Reported measurements

As measured, TeF6 (intramolecular bond in molecular crystal, for Te-F) is found to have a bond length of 1.785 Å.
BaBiTe3 (P212121, shortest Te-Te contact, between chain Te and adjacent Bi4Te10 segment, for Te-Te) was studied experimentally, and its bond length equals 3.098 Å.
Fe2Si2O6 (P21/c, primitive clinopyroxene (clinoferrosilite), mean of 4, SiB site, for Si-O) was studied experimentally, and its bond length equals 1.635 Å.
ErMo6S8 (rhombohedral, intracluster d2, shorter Mo-Mo bond in Mo6 octahedron, for Mo-Mo) was studied experimentally, and its bond length equals 2.654 Å.
SmNiO3 (Pnma, GdFeO3 type, for Ni-O) was studied experimentally, and its bond length equals 1.955 Å.
K3AsS4 (for As-S) was studied experimentally, and its bond length equals 2.165 Å.
As measured, MgSO4 (Cmcm, NiSO4 type, shortest metal-oxygen distance in octahedron, for Mg-O) is found to have a bond length of 2.01 Å.
As measured, RbC8 (stage 1 graphite intercalation compound, for Rb-C) is found to have a bond length of 3.18 Å.
LaOF (Fm-3m, fluorite, for La-(O,F)) was studied experimentally, and its bond length equals 2.49 Å.
As measured, CuAgSe (eucairite, for Ag-Se) is found to have a bond length of 2.67 Å.
As measured, HgI2 (red, for Hg-I) is found to have a bond length of 2.78 Å.
LiNi0.45Co0.15Mn0.4O2 (R-3m, 3b site, shared with some Ni, for Li-O) was studied experimentally, and its bond length equals 2.1046 Å.